composition	unit cell (measured)
KReO4 (I41/a, scheelite)	a = 5.68 Å, c = 12.7 Å